{"formula": "SiC (298 K)", "source": "lab-measured", "standard entropy [J/(mol K)]": 17}
{"formula": "Na2Mg3Al2Si8O22(OH)2 (glaucophane, 298 K)", "source": "lab-measured", "standard entropy [J/(mol K)]": 541}
{"formula": "NbC (Fm-3m, rock-salt, 298 K)", "source": "lab-measured", "standard entropy [J/(mol K)]": 37}
{"formula": "Be(OH)2 (298 K)", "source": "lab-measured", "standard entropy [J/(mol K)]": 50}
{"formula": "SiO2 (P41212, α-cristobalite, 298 K)", "source": "lab-measured", "standard entropy [J/(mol K)]": 43}
{"formula": "Si (298.15 K)", "source": "lab-measured", "standard entropy [J/(mol K)]": 19}
{"formula": "Gd(NO3)3(H2O)6 (triclinic)", "source": "lab-measured", "standard entropy [J/(mol K)]": 577}
{"formula": "UO3 (298.15 K)", "source": "lab-measured", "standard entropy [J/(mol K)]": 96}